Reported measurements

## GaAs (averaged effective mass)
Lab-measured results
electron mass: 0.067 m_e

## Ge (averaged effective mass)
Lab-measured results
electron mass: 0.22 m_e

## InAs (F-43m, zinc blende, conduction band minimum at Gamma)
Lab-measured results
electron mass: 0.026 m_e